Laboratory data

compound	density (lab-measured) [g/cm³]
MgO (whiskers)	3.58
W2Hf (approximate)	16.8
Ni3Si (Pm-3m, β1, AuCu3 type)	7.87
Th (alpha, fcc, 298 K)	11.72
MnWO4 (P2/c, huebnerite)	7.25
(NH4)2HAsO4 (298 K)	1.99
Tm (P63/mmc, hcp)	9.346
CuWO4 (P-1, distorted wolframite, X-ray density)	7.79
La4S3(Si2O7) (tetragonal, calculated from X-ray cell)	5.18
Sr2NdSbO6 (tetragonal)	6.13
InAs (F-43m, sphalerite, X-ray density, 300 K)	5.668
BaSi2O5 (sanbornite (β, orthorhombic))	3.7
KFe3(SO4)2(OH)6 (jarosite)	3.1
K2SO4 (Pnma, arcanite)	2.663
ZnGa2Te4 (defect chalcopyrite, structure assignment uncertain)	5.67
PbTe (Fm-3m, altaite, given as specific gravity, natural mineral)	8.27